Values from experiment

formula & method & density [g/cm³] \\
\hline
UTa2Al21 (X-ray density) & experiment & 4.967 \\
Re (293 K) & experiment & 21 \\
Mn2O3 (α, 298 K) & experiment & 4.89 \\
PbZnSiO4 (Pnma, larsenite, from X-ray cell) & experiment & 6.12 \\
SiO2 (P42/mnm, stishovite, approximate) & experiment & 4.3 \\
Pb9Sb8S21 (C2/c, semseyite, calculated from unit cell) & experiment & 6.15 \\
ZrC (face-centered cubic, theoretical (fully dense)) & experiment & 6.56 \\
Ca3(SO3)2(SO4)(H2O)12 (R-3c, orschallite) & experiment & 1.9 \\
CuFe2O4 (tetragonal spinel) & experiment & 5.35 \\
Cd3As2 (I41cd, α, tetragonal) & experiment & 6.25 \\
Ba2Mn2Fe12O22 (Y-type hexaferrite, X-ray density) & experiment & 5.38 \\
Fe0.512Ni0.488 & experiment & 8.22 \\
MgF2 (P42/mnm, SnO2 type) & experiment & 3.148 \\
Bi2Mo3O12 (monoclinic, 298 K) & experiment & 5.95 \\
Yb(OH)3 & experiment & 6.33 \\
KAlSi3O8 (microcline, synthetic) & experiment & 2.558 \\
BaF2 & experiment & 4.87 \\
GdB4 & experiment & 6.47 \\
NaCl (specific gravity) & experiment & 2.16 \\
SiC (F-43m, 3C, 300 K) & experiment & 3.166 \\
CaTiO3 (perovskite, specific gravity of mineral) & experiment & 4 \\
Zn (specific gravity, commercial purity) & experiment & 7.14 \\
Nd4(GeS4)3 (rhombohedral, hexagonal axes, calculated from X-ray cell) & experiment & 4.59 \\
Mn10Sb2As2Si2O24 (Cc, parwelite, directly measured, mineral sample) & experiment & 4.62 \\
Pd (polycrystal, hard drawn) & experiment & 12.1 \\
GaAs (393 K) & experiment & 5.275 \\
SnO2 (P42/mnm, cassiterite (rutile type), measured specific gravity) & experiment & 6.99 \\
KAl3Si3O10(OH)2 (muscovite, specific gravity) & experiment & 2.9 \\
MgCO3 & experiment & 3.01 \\
CdLa2Se4 (I-43d, Th3P4 type) & experiment & 6.63 \\
Na2Li10MnNb12O38(H2O)44 (trigonal, 273 to 277 K) & experiment & 2.41 \\
(NH4)2PtCl6 (cubic, 298 K) & experiment & 3.065 \\